- CrS: melting point (experimental) 1565 °C
- H3PO4 (orthorhombic): melting point (experimental) 42.35 °C